Laboratory data

formula & method & resistivity [μΩ cm] \\
\hline
Fe78Si10B12 (amorphous) & experiment & 155 \\
Ni1.04Si1.93 (293 K) & experiment & 35.8 \\
Hg (solid, 223 K) & experiment & 21.3 \\
Nb0.75Ti0.25 (polycrystal, annealed 1000 C, water quenched, 300 K) & experiment & 35 \\
Ni (conductivity, 298 K) & experiment & 6.85 \\
Gd (at standard temperature, along a) & experiment & 135 \\
Lu (ideal, residual resistivity subtracted, 150 K) & experiment & 26 \\
Al (99.95%, commercial electric grade, 78 K) & experiment & 0.4 \\
Na (323.75 K) & experiment & 5.72 \\
Rb2P8W32O112 (ceramic, sintered, 300 K) & experiment & 620 \\
Nb (RRR 213, 200 K) & experiment & 9.55 \\
Eu (Im-3m, A2 (bcc), 298 K) & experiment & 81.3 \\
Ag (273 K) & experiment & 1.46 \\
Cu (electrolytic copper, annealed, 78 K) & experiment & 0.3 \\
Cu4Al3 & experiment & 12.2 \\
W (1273 K) & experiment & 35 \\
Ta (Im-3m, bcc, 298 K) & experiment & 13 \\
Co (residual resistivity 0.45 uohm cm included, 293 K) & experiment & 6.85 \\
Tb (along a, 298 K) & experiment & 122 \\
Fe (α, ideal pure strain-free limit, residual resistivity subtracted, 273 K) & experiment & 8.71 \\
Ni (298 K) & experiment & 6.67 \\
Ni0.955Co0.045 & experiment & 10.5 \\
Np (polycrystal, 373.2 K) & experiment & 119.3 \\
Fe0.052Ni0.948 (400 K) & experiment & 16.1 \\
Al (polycrystal, hard drawn, electrical conductor grade) & experiment & 2.83 \\
Bi (printed as electrical conductivity, 293 K) & experiment & 110 \\
Cr (defect contribution subtracted, 298 K) & experiment & 12.9 \\
NiRh2Te4 (P-3m1, trigonal, 298 K) & experiment & 300 \\
Pd (99.85% Pd, 293 K) & experiment & 10.8 \\
Bi2.14Sr1.77Ca0.92Cu2O8 (Tc 93 K, along b, 300 K) & experiment & 490 \\
TiC (cubic (A1)) & experiment & 68 \\
Tc & experiment & 22.7 \\